formula, source, diffusion prefactor D0 [cm²/s]
"Ni0.5073Ga0.4927 (polycrystal, for Ga, 1083 to 1384 K)", lab-measured, 0.0174
"Fe3O4 (magnetite, self-diffusion, for Fe, 1023 to 1273 K)", lab-measured, 5.2